Measurements on Ce3Ni6Si2 (ordered Ca3Ag8 type, for Ce-Si) yield a bond length of 3.14 Å.
Measurements on CsBr (for Cs-Br, 298 K) yield a bond length of 3.713 Å.
Measurements on La1.8Sr0.2CuO4 (I4/mmm, four short in-plane bonds, for Cu-O) yield a bond length of 1.9 Å.
Measurements on AlB2 (P6/mmm, hP3-AlB2 type, for Al-B) yield a bond length of 2.373 Å.
By experiment, one obtains for RuO2 (shorter of two Ru-O distances, 2 neighbours, for Ru-O) a bond length of 1.9 Å.
Measurements on Pt2ZnCd (P4/mmm, powder, for Pt-Zn) yield a bond length of 2.64 Å.
Measurements on In0.6Li1.2VO4 (Cmcm, orthorhombic, tetrahedral Li site, for Li-O) yield a bond length of 1.98 Å.
Measurements on Sr0.33Ca0.67Fe2As2 (I4/mmm, ThCr2Si2 type, for Fe-Fe, 250 K) yield a bond length of 2.7624 Å.
By experiment, one obtains for CoSO4(H2O) (mean of six in MeO6 octahedron, for Co-O) a bond length of 2.09 Å.
By experiment, one obtains for NaHAs2O6 (octahedral As, bridging O, equatorial, for As-O) a bond length of 1.8 Å.
Measurements on CuSO4 (Pnma, CuSO4 type, shortest metal-oxygen distance in octahedron, for Cu-O) yield a bond length of 1.89 Å.
Measurements on Co80P20 (amorphous, mean first-neighbour distance, for P-Co) yield a bond length of 2.2 Å.
Measurements on BaCO3 (Pnma, witherite, mean of 9 distances, for Ba-O) yield a bond length of 2.807 Å.
By experiment, one obtains for PtBi2 (Pa-3, pyrite, for Pt-Bi) a bond length of 2.79 Å.
Measurements on Cs2Ti3Nb12Cl27O8 (mean within Nb6 cluster, for Nb-Nb) yield a bond length of 2.929 Å.
Measurements on Dy6C2OI9 (P6/m, shortest of several distances, for Dy-I, 293 K) yield a bond length of 3.0292 Å.
Measurements on VO2 (film, metallic monoclinic (mM), short V-V distance in dimerised chain, for V-V) yield a bond length of 2.72 Å.
By experiment, one obtains for Si (for Si-Si) a bond length of 2.34 Å.
By experiment, one obtains for BaPt5 (P6/mmm, CaCu5 type, for Pt-Pt) a bond length of 2.69 Å.
Measurements on CsCl2I (R-3m, CsCl2I type, for Cs-Cl) yield a bond length of 3.66 Å.
By experiment, one obtains for Mg2Al5Cu6 (Mg2Zn11 type, cP39, Al(1)-Cu(2) and Al(3)-Cu(1), for Al-Cu) a bond length of 2.54 Å.
By experiment, one obtains for Ni2SiO4 (Fd-3m, spinel, octahedral site, for Ni-O) a bond length of 2.063 Å.
By experiment, one obtains for BeO (average in BeO4 groups, for Be-O) a bond length of 1.64 Å.
Measurements on TiO2 (P42/mnm, rutile, mean Ti-O distance, approximate, for Ti-O) yield a bond length of 1.96 Å.